Experimental results

TeO2 (tetragonal, along [101]) | measured | longitudinal speed of sound 3.64 km/s
Mg0.85Fe0.15SiO3 (orthopyroxene, along [110]) | measured | longitudinal speed of sound 7.991 km/s
B2O3 (amorphous, glass) | measured | longitudinal speed of sound 3.6 km/s
CdTe (along [111], 293 K) | measured | longitudinal speed of sound 3.44 km/s
InSb (along [111], 298 K) | measured | longitudinal speed of sound 3.89 km/s
W (bulk (plate) velocity, drawn) | measured | longitudinal speed of sound 5.41 km/s
RbBr (Fm-3m, polycrystal, NaCl structure, derived from elastic constants and density, VRH average) | measured | longitudinal speed of sound 2.587 km/s
Pb (298 K) | measured | longitudinal speed of sound 2 km/s
MgO (along [100], 293 K) | measured | longitudinal speed of sound 8.94 km/s
Ba8Al15Si31 (sample A, density 3.196 g/cm3, 298 K) | measured | longitudinal speed of sound 6.04 km/s
YBa2Cu3O7 (ceramic, orthorhombic, sinter-forged, textured, 98% dense, 12 MHz, in the basal plane) | measured | longitudinal speed of sound 4.4 km/s
Ni (isotropic material) | measured | longitudinal speed of sound 5.8 km/s
Mg | measured | longitudinal speed of sound 5.74 km/s
Al2O3 (ceramic, Lucalox, 99.8% Al2O3, <0.2% voids) | measured | longitudinal speed of sound 10.95 km/s
CaGeO3 (perovskite, isotropic aggregate) | measured | longitudinal speed of sound 8.15 km/s
CaMg(CO3)2 (dolomite) | measured | longitudinal speed of sound 7.05 km/s